Measured properties

Measurements on Ar (solid, n = 1 exciton, including central cell correction, 20 K) yield an exciton binding energy of 2.08 eV. By experiment, one obtains for KCl (n=1 Frenkel exciton) an exciton binding energy of 0.9 eV. Measurements on CdTe (n = 1 direct exciton) yield an exciton binding energy of 0.011 eV. By experiment, one obtains for BN (hexagonal) an exciton binding energy of 0.149 eV. Measurements on HgI2 (P42/nmc, red tetragonal) yield an exciton binding energy of 0.029 eV. By experiment, one obtains for NaI (78 K) an exciton binding energy of 0.28 eV. By experiment, one obtains for ZnO (P63mc, wurtzite, A exciton Γ5, from n=2 state, hydrogenic) an exciton binding energy of 0.0597 eV. By experiment, one obtains for CuGaS2 (A exciton (Γ4), E∥c, 10 K) an exciton binding energy of 0.03247 eV. Measurements on Kr (solid, Frenkel exciton ground state, gap minus absorption line, 20 K) yield an exciton binding energy of 1.53 eV. By experiment, one obtains for CdTe (ground state, from n=1 and n=2 peaks, 1.6 K) an exciton binding energy of 0.01 eV. Measurements on ZnS (P63mc, wurtzite, B exciton, low temperature) yield an exciton binding energy of 0.0403 eV. Measurements on Si yield an exciton binding energy of 0.014 eV. Measurements on Cu2O (Rydberg energy from exciton peaks n = 2 to 5, 77 K) yield an exciton binding energy of 0.099 eV.